BaMg6Ti6O19 (ceramic, at 2 GHz) | lab-measured | static permittivity 39
Mg2TiO4 (Fd-3m, ceramic, inverse spinel, microwave frequency) | lab-measured | static permittivity 13
Ba3La2Ti2Ta2O15 (ceramic, microwave frequency) | lab-measured | static permittivity 45.1
Mg0.95Co0.05TiO3 (film, at 10 GHz, maximum value, RF sputtered) | lab-measured | static permittivity 17.3
BiFeO3 (approximate value, epsilon33) | lab-measured | static permittivity 100
Al6Si2O13 (ceramic, mullite, at 1 MHz) | lab-measured | static permittivity 6
S (Fddd, orthorhombic, principal axis II, middle principal value) | lab-measured | static permittivity 3.97
((Pb0.5Ca0.5)0.92La0.08)(Fe0.5Nb0.5)O3 (ceramic, at microwave frequency) | lab-measured | static permittivity 90.8